## C (graphite, in the basal plane, 298 K)
Measured results
thermal conductivity: 1960 W/(m K)

## Th (600 K)
Measured results
thermal conductivity: 55.7 W/(m K)

## KH2PO4 (in the basal plane, 319 K)
Measured results
thermal conductivity: 1.3395 W/(m K)

## CePO4 (ceramic, monazite, 773 K)
Measured results
thermal conductivity: 1.81 W/(m K)

## AlN (ceramic, microwave sintered 1800 °C, 3 wt% Y2O3 sintering aid, oxygen-rich powder)
Measured results
thermal conductivity: 90 W/(m K)

## TlGdTe2 (approximate value, 298 K)
Measured results
thermal conductivity: 0.5 W/(m K)

## SiO2 (amorphous, 773 K)
Measured results
thermal conductivity: 2.1 W/(m K)

## CaO (ceramic, 298 K)
Measured results
thermal conductivity: 20 W/(m K)